{"formula": "ZnSe (film, 9e+17 carriers per cm³, p-type, Li and N co-doped, MOVPE on GaAs)", "source": "measured", "hole mobility [cm²/(V s)]": 40}
{"formula": "BiCuSeO (2.8e+17 carriers per cm³, undoped, p-type, Hall, 300 K)", "source": "measured", "hole mobility [cm²/(V s)]": 153}
{"formula": "InAs (298 K)", "source": "measured", "hole mobility [cm²/(V s)]": 240}
{"formula": "GaN (p-type Mg-doped, hole concentration above 5e18 cm-3, approximate)", "source": "measured", "hole mobility [cm²/(V s)]": 3}
{"formula": "Si (Fd-3m, diamond, high-purity, 300 K)", "source": "measured", "hole mobility [cm²/(V s)]": 480}
{"formula": "CoSb3 (Im-3, skutterudite, approximate, 298 K)", "source": "measured", "hole mobility [cm²/(V s)]": 3000}
{"formula": "ZnO (film, 2.1e+17 carriers per cm³, Na-doped p-type, after ultraviolet irradiation)", "source": "measured", "hole mobility [cm²/(V s)]": 7.9}
{"formula": "ZnS (β, 300 K)", "source": "measured", "hole mobility [cm²/(V s)]": 72}
{"formula": "Cu2ZnSnS4 (film, 7e+16 carriers per cm³, p-type, polycrystalline film, Hall, 298 K)", "source": "measured", "hole mobility [cm²/(V s)]": 2.6}
{"formula": "SiC (P63mc, 6H)", "source": "measured", "hole mobility [cm²/(V s)]": 101}
{"formula": "Cu2O (approximate value)", "source": "measured", "hole mobility [cm²/(V s)]": 100}
{"formula": "InP (lightly doped, 300 K)", "source": "measured", "hole mobility [cm²/(V s)]": 150}